By experiment, one obtains for Cu1.75Li0.25S (superionic cubic) a Debye temperature of 101 K.
By experiment, one obtains for KF (Fm-3m, rock salt, Hill average of room-temperature elastic constants, elastic, 295 K) a Debye temperature of 318.9 K.
By experiment, one obtains for La (β, calorimetric, 0 K) a Debye temperature of 140 K.
By experiment, one obtains for V3Si (Pm-3n, A15, calorimetric) a Debye temperature of 330 K.
Measurements on Pb (polycrystal) yield a Debye temperature of 104 K.
Measurements on BeO (hexagonal) yield a Debye temperature of 1280 K.
By experiment, one obtains for I2 (from measurements near half the Debye temperature) a Debye temperature of 105 K.
By experiment, one obtains for K3C60 (calorimetric) a Debye temperature of 70 K.
By experiment, one obtains for LaSb a Debye temperature of 211 K.
Measurements on Rh0.95Ru0.05 (from 1.4 to 4.2 K data, calorimetric) yield a Debye temperature of 456.6 K.
Measurements on La (low temperature, calorimetric) yield a Debye temperature of 132 K.
By experiment, one obtains for CaF2 (cubic) a Debye temperature of 510 K.
By experiment, one obtains for Cu (elastic) a Debye temperature of 347.3 K.
By experiment, one obtains for W (from low-temperature heat capacity, 5-15 K, calorimetric) a Debye temperature of 378 K.
By experiment, one obtains for Al2O3 (R-3c, corundum) a Debye temperature of 1030 K.
By experiment, one obtains for EuSe (calorimetric) a Debye temperature of 180 K.
Measurements on Sr (Debye fit near T = 0.3 theta, calorimetric) yield a Debye temperature of 170 K.
Measurements on BP (F-43m, sphalerite, approximate, low-temperature form) yield a Debye temperature of 980 K.
Measurements on Sc (hexagonal, low-temperature value) yield a Debye temperature of 359 K.
By experiment, one obtains for PbI2 (P-3m1, CdI2 type, Hill average of single-crystal elastic constants, elastic, 298 K) a Debye temperature of 99.4 K.
Measurements on TlSe (I4/mcm, tetragonal) yield a Debye temperature of 180 K.
Measurements on Lu (at 0 K, elastic) yield a Debye temperature of 185 K.
Measurements on FeS2 (fit at T near theta/2, calorimetric) yield a Debye temperature of 630 K.
Measurements on AlAs (F-43m, sphalerite) yield a Debye temperature of 400 K.
Measurements on CaO (Fm-3m, rock salt, from elastic constants, Hill average, elastic, 298 K) yield a Debye temperature of 674.4 K.
By experiment, one obtains for Ar (solid, calorimetric) a Debye temperature of 85 K.
Measurements on YB66 (Fm-3c, preliminary measurements, calorimetric) yield a Debye temperature of 1200 K.
By experiment, one obtains for TiO2 (P42/mnm, rutile) a Debye temperature of 760 K.
By experiment, one obtains for B (4.2 K) a Debye temperature of 1480 K.
Measurements on Be (fitted to heat capacity near half the Dulong-Petit value, calorimetric) yield a Debye temperature of 1000 K.
By experiment, one obtains for Tm (approximate value) a Debye temperature of 167 K.
By experiment, one obtains for V (elastic, 0 K) a Debye temperature of 399 K.